Experimental results

By experiment, one obtains for HfC (1073 K) a thermal conductivity of 30 W/(m K).
Measurements on Cd (hcp, 293 K) yield a thermal conductivity of 92 W/(m K).
Measurements on BaTiO3 (ceramic) yield a thermal conductivity of 3 W/(m K).
Measurements on ZnSb (p-type, 473 K) yield a thermal conductivity of 1.7 W/(m K).
Measurements on Al2O3 (ceramic, dense, fine-grained, typical value, 773 K) yield a thermal conductivity of 11 W/(m K).
By experiment, one obtains for Mg2SiO4 (forsterite, 293 K) a thermal conductivity of 5 W/(m K).
Measurements on Mn3O4 (ceramic, bulk density 4.21 g/cm3, not fully dense, 310.9 K) yield a thermal conductivity of 7.2 W/(m K).
Measurements on Y3Al5O12 (ceramic, 102 K) yield a thermal conductivity of 38 W/(m K).
Measurements on ZrO2 (ceramic, commercial gauge block ceramic) yield a thermal conductivity of 2.9 W/(m K).
Measurements on Pb (high purity, 293 K) yield a thermal conductivity of 35 W/(m K).
By experiment, one obtains for ZrSiO4 (ceramic, dense, fine-grained, typical value, 773 K) a thermal conductivity of 4.8 W/(m K).
Measurements on Pb0.999In0.001Te0.999I0.001 (polycrystal, lattice part, n-type, spark plasma sintered, 300 K) yield a thermal conductivity of 2 W/(m K).
By experiment, one obtains for Pd (200 K) a thermal conductivity of 78 W/(m K).
Measurements on KAlSi3O8 (powder, microcline, bulk mineral average, from water-saturated powder) yield a thermal conductivity of 2.6 W/(m K).
Measurements on Cu1.94Al0.02Se (polycrystal, spark plasma sintered, 1029 K) yield a thermal conductivity of 0.61 W/(m K).
Measurements on Bi2Te3 (film, across film plane, 200 nm thick film, 150 nm grains, along c, 298 K) yield a thermal conductivity of 0.6 W/(m K).